Bi₃Rh has a bandgap of 0 eV. It is a metal.

Rh₂Te is metallic, so its bandgap is 0 eV.